Experimental results

compound & method & Néel temperature [K] \\
\hline
Cr2O3 (α) & experiment & 308 \\
NdMo6S8 (Chevrel phase) & experiment & 0.3 \\